Reported measurements

Researchers measured FeO (at 589 nm, wüstite, unsubstituted; lower with Ca substitution) and found that its refractive index is 2.32.

Researchers measured KCl (at 60.48 nm) and found that its refractive index is 1.02.

When CaMg0.75Al0.5Si1.75O6 (at 589 nm, clinopyroxene, greatest principal value) is measured, the refractive index is 1.702.

Researchers measured AlVO4(H2O)3.25 (at 589 nm, steigerite, mean of indices) and found that its refractive index is 1.71.

Researchers measured LiAlSi2O6 (at 589 nm, spodumene, natural gem, greatest principal value) and found that its refractive index is 1.68.

Researchers measured NaIO3 (Pnma, at 589 nm, orthorhombic, middle principal value) and found that its refractive index is 1.63.

Researchers measured SiO2 (amorphous, at 632.8 nm, stress-free silica) and found that its refractive index is 1.46.

Researchers measured Pb5(AsO4)3Cl (P63/m, at 589 nm, mimetite, in the basal plane) and found that its refractive index is 2.147.